Values from experiment

When Al2BeO4 (chrysoberyl, 298 K) is measured, the density is 3.72 g/cm³.
When Lu3Al5O12 (Ia-3d, garnet) is measured, the density is 6.76 g/cm³.
When Ag2Hg3 (γ, cubic, composition given as 56-57% Hg) is measured, the density is 13.48 g/cm³.
Researchers measured SbI3 and found that its density is 4.93 g/cm³.
When SrFe12O19 (powder, M-type hexaferrite) is measured, the density is 5.09 g/cm³.
Researchers measured Er and found that its density is 9.045 g/cm³.
When Cu4FePbBiS6 (miharaite) is measured, the density is 6.06 g/cm³.
When Os (298 K) is measured, the density is 22.8 g/cm³.
Researchers measured Th (printed as specific gravity) and found that its density is 11.72 g/cm³.
When NaNH4HPO4(H2O)4 is measured, the density is 1.554 g/cm³.
Researchers measured ErCl3(H2O)6 and found that its density is 2.588 g/cm³.
Researchers measured Mg2(B6O7(OH)6)2(H2O)9 (mcallisterite, calculated from X-ray cell) and found that its density is 1.864 g/cm³.
When CrBr2 (monoclinic, 298 K) is measured, the density is 4.236 g/cm³.
When UAl8Mn4 (I4/mmm, ThMn12 type) is measured, the density is 5.6 g/cm³.
Researchers measured CePO4 (hexagonal) and found that its density is 4.19 g/cm³.
When Bi2Se3 (293 K) is measured, the density is 7.702 g/cm³.